Laboratory data

compound	density (measured) [g/cm³]
H2O (ice I, 100 K)	0.94
U3O8 (X-ray density)	8.4